Values from experiment

composition	bond length (experimental) [Å]
SiO2 (P42/mnm, rutile, mean over the octahedron, for Si-O)	1.778
PbFe0.6W0.3Ti0.1O3 (ceramic, local tetragonal model, 4 longer W-O bonds, for W-O, 297 K)	1.9
C (P63/mmc, graphite, α, hexagonal A9, for C-C, 293 K)	1.42
GeSe2 (amorphous, for Ge-Se)	2.36
NaCl (Fm-3m, rock-salt, for Na-Cl)	2.789
Eu5Mg65Zn30 (amorphous, asymmetric line shape analysis, for Eu-Mg, 200 K)	3.53
FeF3 (P6/mmm, hexagonal tungsten bronze, for Fe-F, along c, 4.2 K)	1.906
Cr2O3 (R-3c, eskolaite, shorter of two Cr-O distances (3x), for Cr-O)	1.97
Pu6Co (I4/mcm, U6Mn type, for Pu-Co)	2.81
BiOF (for Bi-O)	2.28
Hg (solid, for Hg-Hg)	3
W2B (I4/mcm, CuAl2 type, for B-B)	2.372
V4Zn5 (I4/mmm, tI18-V4Zn5 type, for Zn-Zn)	2.701
RbO3 (P21/c, for O-O, 253 K)	1.34
Rb2CrO4 (orthorhombic β-K2SO4 type, mean for other of two Rb sites, for Rb-O)	3.09
HfO2 (monoclinic, bond Ia of HfO7 polyhedron, for Hf-O)	2.031